Reported measurements

Experiments find that Ni0.78Cr0.22 (composition converted from weight percent) has a density of 8.4 g/cm³.
Experiments find that C (graphite, single-crystal graphite fibre) has a density of 2.25 g/cm³.
Experiments find that SrSO4 (celestite, typical value for natural mineral) has a density of 3.96 g/cm³.
Experiment gives ThGeSe (tetragonal, experimental density) a density of 8.75 g/cm³.
Experiment gives NiCO3 (298 K) a density of 4.39 g/cm³.
Experiment gives Ca10Mg2Al4(SiO4)5(Si2O7)2(OH)4 (vesuvianite) a density of 3.3 g/cm³.
Experiment gives H2O (P63/mmc, ice, hexagonal, 273 K) a density of 0.9175 g/cm³.
Experiment gives Rh20Si13 a density of 9.128 g/cm³.
Experiment gives Al2O3 (α, true density, fused alumina, 99.5% pure) a density of 3.98 g/cm³.
Experiments find that I (orthorhombic, 298 K) has a density of 4.9 g/cm³.
Experiment gives Fe0.885S (pyrrhotite) a density of 4.62 g/cm³.
Experiments find that MnOOH (specific gravity) has a density of 4.328 g/cm³.
Experiment gives Mo2B a density of 9.3 g/cm³.
Experiment gives NaMg(SO4)(OH)(H2O)2 (P21/m, uklonskovite, calculated from X-ray cell) a density of 2.404 g/cm³.
Experiment gives MgI8(H2O)6 (P-1) a density of 3.4 g/cm³.
Experiments find that Sr9Cd4Bi9 (Pbam, Ca9Mn4Bi9 type) has a density of 6.8 g/cm³.